Experimental results

formula, source, Curie temperature [K]
Eu2K6Zn5Ge41 (type-I clathrate), measured, 4
"MnFe2O4 (Fd-3m, spinel)", measured, 565
Ba2MnReO6 (Fm-3m), measured, 120
"Gd3Rh2 (polycrystal, tetragonal Y3Rh2 type)", measured, 51
"Fe1.6Sn (P63/mmc, NiAs type (B8))", measured, 583
"MnCr0.6Al1.4O4 (Fd-3m, spinel)", measured, 29
CuCr2S4 (sample containing Sn probe atoms), measured, 344
Rh2FeSn, measured, 583
Fe2O3 (γ), measured, 873
"MnCoGe (P63/mmc, Ni2In type)", measured, 275
"Fe0.65Ni0.35 (Fm-3m, fcc)", measured, 503
YFe0.8Mn0.2O3 (weak ferromagnet (canted antiferromagnet)), measured, 535
EuRh6B4 (hexagonal), measured, 19
Y3Fe5O12, measured, 559
"CrO1.84F0.16 (P42/mnm, rutile (cassiterite) type)", measured, 213
Mn4N (perovskite type), measured, 738
La0.7Sr0.3Mn0.9Fe0.1O3, measured, 260
"Y2.5Gd0.5Ga1.0Fe4.0O12 (film, garnet)", measured, 416
"SmFe10SiC0.5 (I41/amd, polycrystal, filled BaCd11 type)", measured, 460
MnVO3 (triclinic ilmenite (phase I)), measured, 70
"Ni3Ga (fcc, ordered, doped with 0.05 at.% Fe, approximate)", measured, 13
"La0.5Pr0.5Fe10.5Co1.0Si1.5 (Fm-3c, NaZn13 type)", measured, 295
Co2MnSi, measured, 900
Fe2VSe4 (C2/m), measured, 155